Experimental results

Experiment gives CoCl2 a cohesive energy of 3.42 eV per atom.